Values from experiment

| formula | refractive index, measured |
|---|---|
| Y3Al5O12 | 1.8 |